Q: What defect level above the valence band has been measured for Ge (lowest acceptor level, substitutional Au, for Au)?
A: 0.15 eV.

Task: give the experimental result for Si (for Co).
Answer: defect level above the valence band 0.384 eV

Q: What defect level above the valence band has been measured for SiC (F-43m, 3C, deep boron acceptor, optical ionisation energy, for B)?
A: 0.73 eV.

Q: What defect level above the valence band has been measured for CdTe (acceptor, A-center, Cl-implanted, for Cd vacancy-Cl complex)?
A: 0.12 eV.

Task: give the experimental result for Si (acceptor, thermal ionization energy, for Tl).
Answer: defect level above the valence band 0.23 eV

Task: give the experimental result for Si (donor, interstitial-substitutional pair, activation energy, for CrB pair).
Answer: defect level above the valence band 0.28 eV

Task: give the experimental result for CdTe (for Te antisite-two Cd vacancies complex).
Answer: defect level above the valence band 0.46 eV

Q: What defect level above the valence band has been measured for Si (acceptor, for Ag, 300 K)?
A: 0.34 eV.

Q: What defect level above the valence band has been measured for Si (for Ag)?
A: 0.36 eV.

Q: What defect level above the valence band has been measured for GaAs (simple acceptor, ionization energy, for Pb)?
A: 0.12 eV.

Task: give the experimental result for Ge (acceptor, p-type, As co-doped, for Mn).
Answer: defect level above the valence band 0.16 eV

Task: give the experimental result for Si (Fd-3m, diamond, acceptor, for B).
Answer: defect level above the valence band 0.045 eV

Q: What defect level above the valence band has been measured for SiC (P63mc, 6H, acceptor, for Al)?
A: 0.249 eV.

Task: give the experimental result for GaAs (acceptor, Ga-rich, tentative assignment, for Ga antisite on As site).
Answer: defect level above the valence band 0.078 eV

Task: give the experimental result for BN (F-43m, zinc blende, acceptor, activation energy, for Be).
Answer: defect level above the valence band 0.3 eV

Task: give the experimental result for Si (hole trap, approximate value, for Mo).
Answer: defect level above the valence band 0.3 eV

Q: What defect level above the valence band has been measured for Ag2In2SiS6 (acceptor, from extrinsic photoconductivity maximum, for cation vacancy)?
A: 0.69 eV.

Q: What defect level above the valence band has been measured for Ge (Fd-3m, diamond, acceptor, substitutional on Ge site, for B)?
A: 0.0104 eV.

Q: What defect level above the valence band has been measured for Si (donor, substitutional Au, interstitial Mn, for Au-Mn pair)?
A: 0.57 eV.

Task: give the experimental result for GaAs (hole level, Ga on As site, p-type material from Ga-rich melt, for gallium antisite).
Answer: defect level above the valence band 0.077 eV

Task: give the experimental result for Si (after electron irradiation, for trivacancy-oxygen complex O-V3).
Answer: defect level above the valence band 0.4 eV

Task: give the experimental result for Ge (substitutional, acceptor -/2-, apparent activation energy, for Cr).
Answer: defect level above the valence band 0.088 eV

Q: What defect level above the valence band has been measured for GaSb (F-43m, zincblende, acceptor, approximate, for Zn)?
A: 0.037 eV.

Q: What defect level above the valence band has been measured for InP (double donor, (+/2+) transition, P on In site, p-type Zn-doped, for P antisite)?
A: 1.1 eV.